## Na2SrSiS4 (trigonal)
Experimental results
band gap: 3.87 eV

## In0.52Al0.48As (near 0 K)
Experimental results
band gap: 1.51 eV

## Bi2O2(BO2(OH))
Experimental results
band gap: 2.85 eV

## RbCl (Fm-3m, NaCl structure)
Experimental results
band gap: 8.5 eV

## CuFeS2 (298 K)
Experimental results
band gap: 0.53 eV

## ZnSiP2 (I-42d, chalcopyrite)
Experimental results
band gap: 2.17 eV

## MgTe (approximate value)
Experimental results
band gap: 3.5 eV

## NiO (bunsenite)
Experimental results
band gap: 3.5 eV